Experimental results

By experiment, one obtains for CuGeO3 (300 K) an elastic constant C12 of 32 GPa.
By experiment, one obtains for BaF2 (Fm-3m, frankdicksonite, 298 K) an elastic constant C12 of 41 GPa.
Measurements on Al2O3 (300 K) yield an elastic constant C12 of 164 GPa.
Measurements on Cd (hexagonal, adiabatic, 298 K) yield an elastic constant C12 of 40 GPa.
By experiment, one obtains for Ru (P63/mmc, hcp, 173 K) an elastic constant C12 of 187 GPa.
By experiment, one obtains for Bi12GeO20 (I23, 300 K) an elastic constant C12 of 30 GPa.
By experiment, one obtains for W (Im-3m, bcc, adiabatic, 300 K) an elastic constant C12 of 205 GPa.
By experiment, one obtains for Ru (hcp) an elastic constant C12 of 188 GPa.
Measurements on Al (298 K) yield an elastic constant C12 of 62 GPa.